Reported measurements

- KGd(WO4)2 (at 1070 nm, monoclinic, greatest principal value): refractive index (experimental) 2.049
- CdS (at 589 nm, greenockite, least principal value): refractive index (experimental) 2.506
- Mg9(SiO4)4(OH)2 (P21/c, at 589 nm, clinohumite, least principal value): refractive index (experimental) 1.638
- TiO2 (P42/mnm, at 589 nm, rutile, mean of principal indices): refractive index (experimental) 2.76
- Cu2AsO4(OH) (at 589 nm, olivenite, greatest principal value): refractive index (experimental) 1.86
- Ta2O5 (film, at 633 nm, film made by oxidation): refractive index (experimental) 2.21
- (NH4)3H(SO4)2 (at 589 nm, letovicite, middle principal value): refractive index (experimental) 1.516
- Hg2OCl (at 671 nm, terlinguaite, greatest principal value): refractive index (experimental) 2.67
- K6BAl4Si6O20(OH)4Cl (at 589 nm, kalborsite): refractive index (experimental) 1.525
- Mn2(OH)(AsO4) (Pnnm, at 589 nm, eveite, middle principal value): refractive index (experimental) 1.715
- Ta2O5 (film, antireflection coating): refractive index (experimental) 2.25
- Ba2NaNb5O15 (at 532 nm, along c): refractive index (experimental) 2.256
- CsAl(SiO3)2 (at 589 nm): refractive index (experimental) 1.514
- BaTiO3 (at 589 nm, listed as isotropic): refractive index (experimental) 2.34
- Si (at 10270 nm, 104 K): refractive index (experimental) 3.3899
- ZnO (hexagonal, anisotropic): refractive index (experimental) 2.02